Reported measurements

| composition | nanoindentation hardness [GPa], measured |
|---|---|
| C (amorphous, film, amorphous carbon (DLC), cathodic arc, pulsed bias, over 50% sp3, highest value, approximate) | 45 |
| Si (film, undoped polycrystalline PECVD film) | 14.8 |
| CrN (film, commercial PVD tool coating) | 18 |
| Al2.5CoCrCuFeNi (film, bcc, magnetron sputtered coating) | 15.4 |
| SrTiO3 (Pm-3m, (110) face, cubic, Berkovich tip, 3000 uN load) | 12 |
| ZnO (P63mc, wurtzite, approximate value, bulk c-axis oriented) | 5 |
| W0.95Ta0.05 (polycrystal, unimplanted, 200-300 nm depth) | 6.96 |
| ZnO (P63mc, film, wurtzite, epitaxial, c-axis oriented, along c) | 5.75 |
| ZnTe (film, epilayer) | 1.5 |
| W (film) | 7 |
| Y2O3 (film, about 500 nm film on ZnS, deposited at -80 V bias) | 7.5 |
| C (disordered graphite-like, indentation hardness; particles from ball-milled C60 at 8 GPa, 1200 C) | 18 |
| Sm2SrAl2O7 (film, air plasma sprayed coating, as deposited) | 6.1 |
| Si ((100) face) | 11.8 |
| ZrC (film, pulsed laser deposited single layer) | 27.6 |
| Si (film, undoped polycrystalline LPCVD film, 50 nm indentation depth) | 12 |
| Si (N-doped Czochralski, Hi-Lo-Hi annealed, wafer surface, 5 mN load) | 10.8 |
| Ni50Mn26.25Ga23.75 (Fm-3m, austenite, individual grain of a polycrystal, along [-1-21], 298 K) | 3.2 |
| Au (film, (100) face, 207 nm single-crystal film on NaCl, depth 10% of thickness) | 2.79 |
| SiO2 (amorphous, film, low-density e-beam evaporated film, well below bulk silica) | 2.87 |
| C (amorphous, film, amorphous carbon, a-C film by anodic vacuum arc on Si) | 17 |
| NbN (film, fcc, approximate, sputtered at Ar:N2 10:1 to 10:4, (200) texture) | 17 |
| Cr0.88Al0.12N (Fm-3m, film, B1 NaCl type, sputtered 600 nm film on Si(100), nanocrystalline) | 22.5 |
| C (amorphous, film, amorphous carbon, cathodic arc, 100 nm thick on silicon, highest value) | 24.9 |